{"formula": "MgCl2 (hexagonal, 293 K)", "source": "measured", "density [g/cm³]": 2.316}
{"formula": "InP (cubic, 300 K)", "source": "measured", "density [g/cm³]": 4.81}